Measured properties

## SiO2 (amorphous, fused quartz, 298 K)
Experimental results
density: 2200 kg/m³

## Mo (600 K)
Experimental results
density: 10200 kg/m³

## Ce (α)
Experimental results
density: 8240 kg/m³

## CuBr2 (298 K)
Experimental results
density: 4770 kg/m³